By experiment, one obtains for Fe (dilute, paramagnetic range below 911 C, for Cr, 1033 to 1184 K) a diffusion prefactor D0 of 4.63 cm²/s.
Measurements on V (bcc, V-48 tracer, fit to data above 1600 C, for V) yield a diffusion prefactor D0 of 58 cm²/s.
Measurements on NaAlSi2O6(H2O) (analcime, self-diffusion of zeolitic water, for H2O) yield a diffusion prefactor D0 of 0.152 cm²/s.
By experiment, one obtains for Si (intrinsic diffusion coefficient, for B) a diffusion prefactor D0 of 3.17 cm²/s.
By experiment, one obtains for Pb (self-diffusion, for Pb) a diffusion prefactor D0 of 0.89 cm²/s.
By experiment, one obtains for Cu (for Cr, 1100 to 1235 K) a diffusion prefactor D0 of 1.6 cm²/s.
By experiment, one obtains for Ni0.729Sb0.271 (Fm-3m, β, DO3 (Fe3Si type), for Ni, 873 to 1273 K) a diffusion prefactor D0 of 0.00049 cm²/s.
Measurements on Ti (polycrystal, β, low-activation-energy term of two-exponential fit, for V, 1173 to 1813 K) yield a diffusion prefactor D0 of 0.001 cm²/s.
Measurements on Ti3Ga (interdiffusion, for Ga) yield a diffusion prefactor D0 of 7.4e-05 cm²/s.
Measurements on Fe0.917O (polycrystal, for Fe, 973 to 1393 K) yield a diffusion prefactor D0 of 0.011 cm²/s.
By experiment, one obtains for Ni (protium, absence of trapping, for H) a diffusion prefactor D0 of 0.007 cm²/s.
By experiment, one obtains for BeO (ceramic, tritium diffusion, sintered, for T) a diffusion prefactor D0 of 0.07 cm²/s.
By experiment, one obtains for Pd (for H) a diffusion prefactor D0 of 0.015 cm²/s.
Measurements on Ti (polycrystal, β, low-energy term of two-exponential fit, for Cr, 1243 to 1923 K) yield a diffusion prefactor D0 of 0.0074 cm²/s.
By experiment, one obtains for Fe (for B) a diffusion prefactor D0 of 0.0023 cm²/s.
By experiment, one obtains for Fe (α, for H, 270 to 1040 K) a diffusion prefactor D0 of 0.00042 cm²/s.